| compound | microindentation hardness [kgf/mm²], experimental |
|---|---|
| HfSi2 (orthorhombic) | 865 |